{"formula": "ZnO (film, polycrystalline waveguide film)", "source": "measured", "refractive index": 1.98}
{"formula": "CaZrSi3O9(H2O)2 (at 589 nm, calcium catapleiite, along c)", "source": "measured", "refractive index": 1.639}
{"formula": "Ca5(PO4)3F (at 589 nm, apatite, greatest principal value, 298 K)", "source": "measured", "refractive index": 1.646}
{"formula": "CaCO3 (R-3c, at 656.3 nm, calcite, in the basal plane, 298 K)", "source": "measured", "refractive index": 1.6545}
{"formula": "Cs2Mg(SO4)2(H2O)6 (at 656 nm, middle principal value)", "source": "measured", "refractive index": 1.4834}
{"formula": "CaSiO3 (at 589 nm, wollastonite (-1T), triclinic, greatest principal value)", "source": "measured", "refractive index": 1.634}
{"formula": "Ca5(PO4)3F (at 589 nm, fluorapatite, in the basal plane, 297 K)", "source": "measured", "refractive index": 1.6345}
{"formula": "(Na0.82K0.18)2Ca(CO3)2 (Cmc21, at 589 nm, nyerereite, greatest principal value)", "source": "measured", "refractive index": 1.5345}
{"formula": "CaBa(CO3)2 (at 589 nm, barytocalcite, natural, minor Sr, greatest principal value)", "source": "measured", "refractive index": 1.684}
{"formula": "Mn2AsO4(OH) (at 589 nm, sarkinite, greatest principal value)", "source": "measured", "refractive index": 1.809}
{"formula": "CdTe (film, average over film preparations, for 1.0-30 um range)", "source": "measured", "refractive index": 2.69}
{"formula": "MnAl2Si2O6(OH)4 (at 589 nm, carpholite, least principal value)", "source": "measured", "refractive index": 1.62}